Laboratory data

By experiment, one obtains for SiC (hexagonal) a band gap of 2.9 eV.

By experiment, one obtains for In2Te3 (indirect, 298 K) a band gap of 1.04 eV.

By experiment, one obtains for BN (hexagonal, approximate) a band gap of 6.4 eV.

By experiment, one obtains for CdSnAs2 (I-42d, chalcopyrite, 298 K) a band gap of 0.26 eV.

By experiment, one obtains for GaAs (zincblende, direct, 300 K) a band gap of 1.43 eV.

Measurements on ZnS (film, electrodeposited layer) yield a band gap of 3.75 eV.

By experiment, one obtains for Ga0.29In0.71Sb (ESR and optical, 300 K) a band gap of 0.25 eV.

By experiment, one obtains for GaN (film, hexagonal, EELS in STEM) a band gap of 3.3 eV.

Measurements on LiGaTe2 (chalcopyrite) yield a band gap of 2.31 eV.

Measurements on AlN (2H, direct) yield a band gap of 6.2 eV.

Measurements on Ga0.22In0.78As0.48P0.52 (2e+18 carriers per cm³, p-type) yield a band gap of 1.04 eV.

By experiment, one obtains for Ga0.25In0.75As0.5P0.5 (lattice-matched to InP) a band gap of 0.95 eV.